Experimental results

| composition | heat capacity [J/(mol K)], measured |
|---|---|
| B (measured below 100 C) | 11.3 |
| SiC (ordinary temperatures, 298 K) | 28.6 |